formula & method & Curie temperature [K] \\
\hline
Cu2MnIn (Heusler) & experiment & 520 \\
La0.7Sr0.3MnO3 (rhombohedrally distorted perovskite) & experiment & 380 \\
Gd2Fe14B & experiment & 655 \\
Eu1.005O (Eu-rich, metallic, approximate composition) & experiment & 71.3 \\
Ni0.887Mn0.113 & experiment & 500 \\
Ni0.65Au0.35 (amorphous, film, quench-condensed) & experiment & 155 \\
La0.6Eu0.1Sr0.3MnO3 & experiment & 343 \\
DyRh4B4 (magnetic ordering temperature from susceptibility cusp, zero pressure) & experiment & 11.78 \\
Pr0.5Sr0.5MnO3 (tetragonal perovskite, ball milled 12 h, annealed at 1400 C) & experiment & 240 \\
Na5Fe3F14 (approximate) & experiment & 80 \\
CrO2 (approximate) & experiment & 400 \\
Pr0.67Ba0.22Sr0.11Mn0.95Fe0.05O3 (Pnma, orthorhombic perovskite, in 0.05 T) & experiment & 134 \\